Experimental results

## ZrO2 (ceramic)
Measured results
shear modulus: 80 GPa

## C (diamond, relaxed, resolved on {111}<110> slip system)
Measured results
shear modulus: 506.8 GPa

## TiC (polycrystal, cubic, polycrystal average from single-crystal data, 293 K)
Measured results
shear modulus: 182 GPa

## TiO2
Measured results
shear modulus: 115 GPa